Measured properties

Researchers measured K3VF6 (high-temperature form) and found that its unit cell is a = 8.7 Å.
Researchers measured V48Fe12Ti15Cr25 (Im-3m, bcc, nominal composition, 0.5 wt% Laves phase present) and found that its unit cell is a = 2.967 Å.
Researchers measured YBa2Cu3O7 (orthorhombic, oxygen content about 7) and found that its unit cell is a = 3.816 Å, b = 3.882 Å, c = 11.674 Å.
When SmS0.45As0.55 (298 K) is measured, the unit cell is a = 5.8 Å.
Researchers measured Cd10(PO4)6F2 (P63/m, apatite) and found that its unit cell is a = 9.3 Å, c = 6.63 Å.
Researchers measured Bi4Ti1.67Fe1.33O11.15 (layered perovskite, 298 K) and found that its unit cell is a = 5.427 Å, b = 5.488 Å, c = 41.21 Å.
Researchers measured K3NpO2F5 (I41/a, tetragonal) and found that its unit cell is a = 9.12 Å, c = 18.12 Å.
Researchers measured B4H10 (P63/mmc, hexagonal, disordered, formed by sudden freezing of supercooled liquid) and found that its unit cell is a = 5.79 Å, c = 9.36 Å.
When Na4XeO6(H2O)6 is measured, the unit cell is a = 18.44 Å, b = 10.103 Å, c = 5.875 Å.
Researchers measured SiO2 (α-tridymite, orthorhombic, pseudo-hexagonal cell) and found that its unit cell is a = 9.88 Å, b = 17.1 Å, c = 16.3 Å.
Researchers measured Na2Pd3O4 (orthorhombic) and found that its unit cell is a = 3.041 Å.
When Zr2InC (P63/mmc, Cr2AlC type) is measured, the unit cell is c = 14.9 Å.
When (NH4)2SO4 (mascagnite) is measured, the unit cell is a = 5.98 Å, b = 10.62 Å, c = 7.78 Å.
When TbB66 (cubic) is measured, the unit cell is a = 23.43 Å.
When Na2SO4(H2O)10 (mirabilite) is measured, the unit cell is a = 11.48 Å, b = 10.35 Å, c = 12.82 Å.
When Zr0.97Nd0.015Ce0.015SiO3.9925 (I41/amd, ceramic, zircon) is measured, the unit cell is a = 6.604 Å, c = 5.98 Å.
Researchers measured PtMnSb (half-Heusler) and found that its unit cell is a = 6.21 Å.
When AgSbTe2 (Pm-3m, powder, 295 K) is measured, the unit cell is a = 6.079 Å.
When Li0.13SnNbS3 (orthorhombic) is measured, the unit cell is c = 11.8 Å.
When S (fibrous chain sulfur, monoclinic) is measured, the unit cell is a = 17.6 Å, b = 9.25 Å, c = 13.8 Å.
Researchers measured Co2VGa (Fm-3m, L2_1) and found that its unit cell is a = 5.786 Å.
When ZrCr2 (Fd-3m, C15) is measured, the unit cell is a = 7.207 Å.
Researchers measured Ag0.93Cu1.07S (stromeyerite) and found that its unit cell is a = 4.066 Å, b = 6.628 Å, c = 7.972 Å.
Researchers measured Er2S3 (δ, monoclinic) and found that its unit cell is a = 10.07 Å, b = 4 Å, c = 17.33 Å.